- P (red): density (lab-measured) 2.36 g/cm³
- CdSiP2 (298 K): density (lab-measured) 3.97 g/cm³